Values from experiment

composition, source, refractive index
"MgSO4(H2O)4 (at 589 nm, greatest principal value)", lab-measured, 1.497
"Hf (at 488 nm, in the basal plane)", lab-measured, 2.6
"SiO2 (P6222, at 589 nm, β-quartz, along c)", lab-measured, 1.5405
"LiNbO3 (at 3390 nm, in the basal plane)", lab-measured, 2.147
"ZrSiO4 (zircon, single value for birefringent gem)", lab-measured, 1.9
"MnSO4(H2O)4 (P21/c, at 589 nm, least principal value)", lab-measured, 1.508
GaAs (at 800 nm), lab-measured, 3.68
"Li1.12Na0.05Mg6.52Si7.93O21.91F2.09 (at 589 nm, proto-amphibole, orthorhombic, middle principal value)", lab-measured, 1.587
"Ba5(PO4)3Cl (P63/m, at 589 nm, alforsite, natural mineral, about 20% of Ba replaced by Ca and Sr, in the basal plane)", lab-measured, 1.696
"Ca3Mn(SO4)2(OH)6(H2O)3 (at 589 nm, despujolsite, in the basal plane)", lab-measured, 1.656
"CaMn(HAsO4)2(H2O)2 (at 589 nm, least principal value)", lab-measured, 1.618
"CaB2(SiO4)2 (at 589 nm, danburite, middle principal value)", lab-measured, 1.629